Values from experiment

LiNbO3 | measured | ferroelectric Curie temperature 1145 °C
(Na2O)8.3(BaO)38.7(Nb2O5)53.0 (peak temperature on heating) | measured | ferroelectric Curie temperature 575 °C
BiSBr (SbSI type) | measured | ferroelectric Curie temperature -170 °C
Bi4.92Gd0.08Ti3FeO15 (ceramic) | measured | ferroelectric Curie temperature 784 °C
Pb(Mg0.33Ta0.67)O3 | measured | ferroelectric Curie temperature -98 °C
Pb3MgNb2O9 (relaxor, quoted as Curie temperature) | measured | ferroelectric Curie temperature -15 °C
BiFeO3 (R3c, rhombohedral perovskite, approximate) | measured | ferroelectric Curie temperature 825 °C
BaTiO3 (tetragonal to cubic) | measured | ferroelectric Curie temperature 125 °C
Pb(Zr0.525Ti0.472Fe0.003)O3 (ceramic) | measured | ferroelectric Curie temperature 300 °C
PbTiO3 (ceramic, tetragonal, cubic to tetragonal transition on cooling) | measured | ferroelectric Curie temperature 490 °C
NaNbO3 (first-order transition from antiferroelectric orthorhombic to ferroelectric monoclinic phase, large thermal hysteresis) | measured | ferroelectric Curie temperature -100 °C
PbBi2Ta2O9 (layer-structure oxide, ferroelectricity marked uncertain) | measured | ferroelectric Curie temperature 430 °C
BaTiO3 (perovskite, cubic to tetragonal) | measured | ferroelectric Curie temperature 120 °C
Ba3NaYNb10O30 | measured | ferroelectric Curie temperature 145 °C
NH4HSO4 (lower Curie point) | measured | ferroelectric Curie temperature -119 °C
Ba0.67Sr0.33TiO3 (ceramic, field-induced pyroelectric operation) | measured | ferroelectric Curie temperature 25 °C
K0.5Na0.5NbO3 (ceramic) | measured | ferroelectric Curie temperature 372 °C
Pb0.9Sr0.1Zr0.53Ti0.47O3 (ceramic) | measured | ferroelectric Curie temperature 328 °C
Gd2(MoO4)3 | measured | ferroelectric Curie temperature 150 °C
PbTiO3 (tetragonal perovskite, to cubic paraelectric phase) | measured | ferroelectric Curie temperature 500 °C
Pb0.75Ba0.25Nb2O6 (ceramic, approximate value) | measured | ferroelectric Curie temperature 360 °C
Pb3ZnNb2O9 (perovskite, relaxor, permittivity maximum) | measured | ferroelectric Curie temperature 140 °C
Pb3MgNb2O9 (perovskite, relaxor, quoted as Curie temperature) | measured | ferroelectric Curie temperature -15 °C
Sr0.07K0.45Bi0.47TiO3 (ceramic) | measured | ferroelectric Curie temperature 296 °C
Pb0.88La0.12(Zr0.4Ti0.6)0.97O3 (ceramic, temperature of maximum permittivity) | measured | ferroelectric Curie temperature 145 °C
Sr0.81Bi2.13Ta2O9 (Sr-deficient, Bi-excess) | measured | ferroelectric Curie temperature 410 °C
Sr0.07K0.45Bi0.47TiO3 (ceramic, perovskite) | measured | ferroelectric Curie temperature 296 °C
PbTiO3 (bulk value) | measured | ferroelectric Curie temperature 500 °C
BaTiO3 (ceramic, nanograin ceramic, grain size 8 nm, diffuse transition) | measured | ferroelectric Curie temperature 118 °C
LiNbO3 | measured | ferroelectric Curie temperature 1142.3 °C
BaTiO3 (ceramic, commercial ceramic) | measured | ferroelectric Curie temperature 130 °C
Sr2Ta1.6Nb0.4O7 | measured | ferroelectric Curie temperature 400 °C